Experimental results

CdS (at 10600 nm, hexagonal 6mm, r33, unclamped) by measurement -> Pockels coefficient 2.75 pm/V
BaTiO3 (tetragonal perovskite, r51 = r42, clamped) by measurement -> Pockels coefficient 820 pm/V